Experimental results

As measured, Na (298 K) is found to have a standard entropy of 12.23 cal/(mol K). Al2O3 (corundum, 298 K) was studied experimentally, and its standard entropy equals 12.17 cal/(mol K).